Reported measurements

- Sm2O2SO4 (C2/c, powder, monoclinic C2/c, shortest of several RE-O distances, for Sm-O): bond length (experimental) 2.2 Å
- BaNaPO4 (glaserite type, fourth P-O bond of the phosphate group, for P-O): bond length (experimental) 1.5 Å
- Bi2Mo3O12 (powder, ordered defect scheelite, Mo(3)-O(11) bond, for Mo-O): bond length (experimental) 1.6 Å
- MgF2 (P42/mnm, for Mg-F): bond length (experimental) 2 Å
- Co(SnF3)2(H2O)6 (shortest bond at three-coordinate Sn(II), for Sn-F): bond length (experimental) 2 Å
- KNbO3 (Pm-3m, perovskite, for Nb-O): bond length (experimental) 2 Å
- Ca3Si2O10H6 (afwillite, Si(1)-O(7), for Si-O): bond length (experimental) 1.6 Å
- VF3 (R-3c, VF3 type, for V-F): bond length (experimental) 1.9 Å
- Br (Cmce, A11, for Br-Br, 123 K): bond length (experimental) 2.3 Å
- K2MnO4 (Pnma, average over the MnO4 tetrahedron, for Mn-O): bond length (experimental) 1.7 Å
- Sm2O2SO4 (C2/c, powder, monoclinic C2/c, shorter of two S-O distances in sulfate, for S-O): bond length (experimental) 1.5 Å
- NaHSeO4 (Se-OH, O is H donor and metal-coordinated, for Se-O): bond length (experimental) 1.7 Å
- Co80P20 (amorphous, asymmetric line shape analysis, for Co-Co, 298 K): bond length (experimental) 2.5 Å
- PtP2 (Pa-3, pyrite type, for Pt-P, 298 K): bond length (experimental) 2.4 Å
- AlMoB (AlMoB type, oC12, for Al-Mo): bond length (experimental) 2.7 Å
- Nd2WO6 (C2/c, monoclinic, scheelite-related, shortest of several, for Nd-O): bond length (experimental) 2.2 Å